Reported measurements

Researchers measured B2Ba0.67Pt3 (hP12 (B2BaPt3 type)) and found that its superconducting temperature is 5.6 K.